Experiments find that Bi4Ti3O12 (ceramic, Aurivillius) has a static permittivity of 180.
Experiment gives Ce2O3 (film, evaporated, high dielectric loss) a static permittivity of 12.